TmPdSn (P-62m, Fe2P type) by measurement -> unit cell a = 7.42 Å, c = 3.92 Å
LiMn0.5Ti0.5O2 (LiFeO2 type) by measurement -> unit cell a = 4.216 Å